Measured properties

BaB2O4 (α, congruent) | measured | melting point 1105 °C
AlCl3 (boils/sublimes at 180.5 C, below melting point) | measured | melting point 192.4 °C
NiAs (hexagonal) | measured | melting point 967 °C
MgF2 | measured | melting point 1261 °C
Pt7Si3 (incongruent (peritectic)) | measured | melting point 986 °C
LiAlO2 (congruent) | measured | melting point 1785 °C
P (white (colourless)) | measured | melting point 44.1 °C
Li (sample with 0.17% Na) | measured | melting point 180 °C
TaC (Fm-3m, B1) | measured | melting point 3877 °C
Te (crystalline form) | measured | melting point 452 °C
BaTi2O5 | measured | melting point 1320 °C
CrP | measured | melting point 1360 °C
ZnIn2Se4 | measured | melting point 980 °C
GeI4 | measured | melting point 144 °C
VC (Fm-3m, NaCl type) | measured | melting point 2730 °C
YGe | measured | melting point 1650 °C
PuF4 | measured | melting point 1037 °C
Eu2SnS4 (orthorhombic, incongruent) | measured | melting point 930 °C
CsMnCl3 | measured | melting point 593 °C
Ce (Im-3m, bcc) | measured | melting point 787 °C
CdSm2S4 (I-43d, Th3P4 type, congruent) | measured | melting point 1590 °C
Ca | measured | melting point 846 °C
V | measured | melting point 1905 °C
FeO (wustite) | measured | melting point 1370 °C